Experimental results

When Cr (amorphous, film, for Cr-Cr) is measured, the bond length is 2.5 Å.
Researchers measured Ca (P63/mmc, A3 (hcp), shorter of two near-neighbour distances, for Ca-Ca, 298 K) and found that its bond length is 3.9 Å.
Researchers measured NaAlSi3O8 (P-1, low albite, mean over T2(0) tetrahedron, for Si-O) and found that its bond length is 1.6 Å.
Researchers measured NaNO2 (for N-O) and found that its bond length is 1.2 Å.
Researchers measured H5IO6 (five of the six I-O bonds; the sixth is shorter, for I-O) and found that its bond length is 1.9 Å.
When Fe2SiO4 (fayalite (α, olivine), shortest at M2 site, for Fe-O) is measured, the bond length is 2.1 Å.
When MnO (mean metal-ligand distance, 6-coordinate, for Mn-O) is measured, the bond length is 2.2 Å.
Researchers measured CdO (Fm-3m, NaCl type (B1), for Cd-O) and found that its bond length is 2.3 Å.
Researchers measured LaOCl (P4/nmm, PbFCl type, for La-O) and found that its bond length is 2.4 Å.
When MnO2 (P42/mnm, rutile (β), axial, for Mn-O, 298 K) is measured, the bond length is 1.9 Å.
When NiAs2 (r, pararammelsbergite, for As-As, 298 K) is measured, the bond length is 2.5 Å.
Researchers measured LaC2 (I4/mmm, CaC2 type, for C-C, 297 K) and found that its bond length is 1.3 Å.
Researchers measured Fe3S4 (Fd-3m, powder, greigite, tetrahedral site, for Fe-S) and found that its bond length is 2.1 Å.
When TiO2 (Pbca, brookite, fifth of 6 unequal bonds, for Ti-O) is measured, the bond length is 2 Å.
When NaVSe2 (for Na-Se) is measured, the bond length is 3 Å.
When P(CN)3 (for P-C) is measured, the bond length is 1.8 Å.